{"formula": "KClO3 (decomposes at the same temperature)", "source": "experimental", "melting point [°C]": 368}
{"formula": "Al6Si2O13 (mullite, incongruent, to corundum and melt)", "source": "experimental", "melting point [°C]": 1810}
{"formula": "K4P2O7", "source": "experimental", "melting point [°C]": 1104}
{"formula": "Gd", "source": "experimental", "melting point [°C]": 1310}
{"formula": "Pt0.709Co0.138Pd0.153 (liquidus, 5 wt% Co, 10 wt% Pd)", "source": "experimental", "melting point [°C]": 1730}
{"formula": "Pt0.908Ru0.092 (solidus)", "source": "experimental", "melting point [°C]": 1813}
{"formula": "CaS (oldhamite)", "source": "experimental", "melting point [°C]": 2400}
{"formula": "NaTl", "source": "experimental", "melting point [°C]": 306}
{"formula": "Na6CdS4 (incongruent)", "source": "experimental", "melting point [°C]": 850}
{"formula": "PoBr4 (in bromine atmosphere)", "source": "experimental", "melting point [°C]": 330}
{"formula": "K3UF7 (congruent)", "source": "experimental", "melting point [°C]": 957}
{"formula": "S4N2", "source": "experimental", "melting point [°C]": 25}
{"formula": "ThO2 (face-centered cubic)", "source": "experimental", "melting point [°C]": 3370}
{"formula": "Mg", "source": "experimental", "melting point [°C]": 648.4}
{"formula": "CaTiSiO5 (titanite)", "source": "experimental", "melting point [°C]": 1397}
{"formula": "CsF", "source": "experimental", "melting point [°C]": 699}
{"formula": "UN", "source": "experimental", "melting point [°C]": 2805}
{"formula": "Sb2Te3", "source": "experimental", "melting point [°C]": 629}
{"formula": "BaCa2Si2O7", "source": "experimental", "melting point [°C]": 1320}
{"formula": "K3Lu(SO4)3 (incongruent)", "source": "experimental", "melting point [°C]": 950}
{"formula": "NH4NbCl6 (table footnote: melts with decomposition)", "source": "experimental", "melting point [°C]": 295}
{"formula": "FeO (wustite)", "source": "experimental", "melting point [°C]": 1377}
{"formula": "LiTl (CsCl type)", "source": "experimental", "melting point [°C]": 508}
{"formula": "H2Se", "source": "experimental", "melting point [°C]": -65.73}